Experimental results

| composition | ionisation energy [eV], measured |
|---|---|
| Ge | 4.9 |